{"formula": "Ge (infrared Abbe number, 3-5 um band)", "source": "measured", "Abbe number": 103}
{"formula": "La(PO3)3 (amorphous, glass, e-line Abbe number)", "source": "measured", "Abbe number": 59}
{"formula": "MgAl2O4 (ceramic, spinel)", "source": "measured", "Abbe number": 61}
{"formula": "Al2O3 (R-3c, sapphire)", "source": "measured", "Abbe number": 72}